Experimental results

As measured, Pb(BrO3)2(H2O) is found to have a monoclinic angle β of 92.2 °.
As measured, Ba(BrO3)2(H2O) is found to have a monoclinic angle β of 93.25 °.
NiSO4(H2O)6 (nickelhexahydrite, monoclinic, synthetic) was studied experimentally, and its monoclinic angle β equals 97.5 °.
Al2Si2O5(OH)4 (dickite, monoclinic) was studied experimentally, and its monoclinic angle β equals 103.58 °.
K2ThO3 (monoclinic, monoclinic cell, pseudo-hexagonal) was studied experimentally, and its monoclinic angle β equals 99.4 °.
As measured, Sr2CoSbO6 (double perovskite) is found to have a monoclinic angle β of 89.84 °.
UO2(OH)2 (β, monoclinic description of the orthorhombic cell, 294 K) was studied experimentally, and its monoclinic angle β equals 122.3 °.
As measured, MoCl3 (α) is found to have a monoclinic angle β of 124 °.
Na2Zr(PO4)(CO3)(OH)(H2O)2 (voggite, I2/m setting) was studied experimentally, and its monoclinic angle β equals 116.12 °.
CaCuAlSi2O6(OH)3 (papagoite) was studied experimentally, and its monoclinic angle β equals 100.5 °.
Nb2O5 (B (monoclinic), axes may be relabelled to match related structures) was studied experimentally, and its monoclinic angle β equals 105.1 °.
TbCl3(H2O)6 (298 K) was studied experimentally, and its monoclinic angle β equals 93.66 °.
As measured, Sr2MnO3.5 (oxygen vacancies ordered, 300 K) is found to have a monoclinic angle β of 113.25 °.
NbCl5 (monoclinic) was studied experimentally, and its monoclinic angle β equals 90.6 °.
CaCe2(CO3)3F2 (parisite-(Ce), monoclinic) was studied experimentally, and its monoclinic angle β equals 98.242 °.
As measured, KLaGeSe4 (monoclinic, 115 K) is found to have a monoclinic angle β of 107.84 °.
CsLa(SO4)2 (monoclinic, P21/n setting) was studied experimentally, and its monoclinic angle β equals 91.46 °.
Cs6W5P2O23(H2O)7.5 (173 K) was studied experimentally, and its monoclinic angle β equals 98.93 °.
CaFeBP2O7(OH)3 (monoclinic) was studied experimentally, and its monoclinic angle β equals 117.07 °.
CeIr3B2 (ErIr3B2 type) was studied experimentally, and its monoclinic angle β equals 90.8 °.
As measured, LiMnO2 (monoclinic) is found to have a monoclinic angle β of 116 °.
As measured, Ag2Te (low-temperature monoclinic, 295 K) is found to have a monoclinic angle β of 124.16 °.
Ce3I(SiS4)2 (monoclinic) was studied experimentally, and its monoclinic angle β equals 97.935 °.
As measured, KTbGeS4 (monoclinic) is found to have a monoclinic angle β of 107.99 °.
As measured, PrP5O14 (monoclinic I) is found to have a monoclinic angle β of 90.5 °.
K4GeP4S12 (monoclinic) was studied experimentally, and its monoclinic angle β equals 100.19 °.
As measured, NaVO3 (monoclinic cell) is found to have a monoclinic angle β of 108.21 °.
KMn8O16 (cryptomelane, ideal formula) was studied experimentally, and its monoclinic angle β equals 90.95 °.
GeAs (GaTe type, monoclinic) was studied experimentally, and its monoclinic angle β equals 101.3 °.
Ca2(H2O)8Al4Si12O32 (yugawaralite) was studied experimentally, and its monoclinic angle β equals 111.07 °.
Al4B2O9 (powder, mullite-type, monoclinic C2/m, 298 K) was studied experimentally, and its monoclinic angle β equals 90.829 °.
CaB4O7 was studied experimentally, and its monoclinic angle β equals 91.26 °.